For YbFe4P12, the band gap is zero.

Ni0.5Zn0.5Fe2O4 is characterized by a band gap of 2.02 eV.